{"formula": "Zr0.95Hf0.05Zn2", "source": "experimental", "Curie temperature [K]": 13}
{"formula": "Sm0.315La0.185Sr0.5CoO3 (rhombohedral perovskite)", "source": "experimental", "Curie temperature [K]": 223}
{"formula": "La(Fe0.88Si0.12)13H1.0 (first-order transition without structural change)", "source": "experimental", "Curie temperature [K]": 274}
{"formula": "GdRu2 (approximate)", "source": "experimental", "Curie temperature [K]": 83}